Reported measurements

According to lab measurements, Pb (polycrystal, 373.2 K) has a resistivity of 27 μΩ cm.

In the laboratory, Mo (600 K) shows a resistivity of 13.1 μΩ cm.

In the laboratory, C (graphite, highly ordered pyrolytic graphite, in the basal plane, 298 K) shows a resistivity of 40 μΩ cm.

In the laboratory, Au (residual resistivity subtracted, 200 K) shows a resistivity of 1.44 μΩ cm.

In the laboratory, Tl (ideal, residual resistivity subtracted, 250 K) shows a resistivity of 13.5 μΩ cm.

In the laboratory, Sb (in the basal plane, 298 K) shows a resistivity of 38.6 μΩ cm.

According to lab measurements, K (77 K) has a resistivity of 1.4 μΩ cm.

In the laboratory, WSi2 (film, sintered at 1000 °C) shows a resistivity of 70 μΩ cm.